Experimental results

Q: What activation energy of diffusion has been measured for Mo0.24U0.76 (γ, chemical interdiffusion, for Mo)?
A: 161.2 kJ/mol.

Task: give the experimental result for Fe (polycrystal, for Cr, 1223 to 1473 K).
Answer: activation energy of diffusion 276.7 kJ/mol

Q: What activation energy of diffusion has been measured for KCl (for Kr, 520 to 770 K)?
A: 203 kJ/mol.

Task: give the experimental result for Ti (for N).
Answer: activation energy of diffusion 214.7 kJ/mol

Task: give the experimental result for Fe (Im-3m, α, bcc, ferromagnetic range, for Ni).
Answer: activation energy of diffusion 245.8 kJ/mol

Task: give the experimental result for Fe0.6668Ti0.3332 (polycrystal, for Fe, 1123 to 1373 K).
Answer: activation energy of diffusion 314 kJ/mol

Q: What activation energy of diffusion has been measured for Cu (self-diffusion via vacancies, approximate value, for Cu)?
A: 207 kJ/mol.

Q: What activation energy of diffusion has been measured for Ag (for Kr, 773 to 1073 K)?
A: 146.5 kJ/mol.